{"formula": "Y3Fe5O12", "source": "lab-measured", "unit cell": "a = 12.38 Å"}
{"formula": "Ag1.33Pb1.33Sb1.33Te4 (cubic)", "source": "lab-measured", "unit cell": "a = 6.22 Å"}
{"formula": "EuPtSb (distorted Ni2In type)", "source": "lab-measured", "unit cell": "a = 7.58 Å, b = 4.64 Å, c = 7.89 Å"}
{"formula": "BaBe2(PO4)2 (P6/mmm, minjiangite)", "source": "lab-measured", "unit cell": "a = 5.03 Å, c = 7.47 Å"}
{"formula": "NdOBr (P4/nmm, PbFCl type)", "source": "lab-measured", "unit cell": "c = 7.62 Å"}
{"formula": "Th(NO3)4(HNO3)2(H2O)3 (monoclinic)", "source": "lab-measured", "unit cell": "a = 17.6 Å, b = 16.5 Å, c = 24.2 Å"}
{"formula": "Cu7Hg6 (I-43m, kolymite)", "source": "lab-measured", "unit cell": "a = 9.42 Å"}
{"formula": "Cu0.5Al2.5S4 (spinel)", "source": "lab-measured", "unit cell": "a = 9.86 Å"}
{"formula": "Ca2GeO4 (powder, γ)", "source": "lab-measured", "unit cell": "a = 6.79 Å, b = 5.23 Å, c = 11.4 Å"}
{"formula": "TaAs2 (NbAs2 type)", "source": "lab-measured", "unit cell": "a = 9.33 Å, b = 3.38 Å, c = 7.75 Å"}
{"formula": "CdS (α (hexagonal))", "source": "lab-measured", "unit cell": "a = 4.13 Å, c = 6.75 Å"}
{"formula": "Ti3GeC2 (Ti3SiC2 type)", "source": "lab-measured", "unit cell": "a = 3.08 Å, c = 17.76 Å"}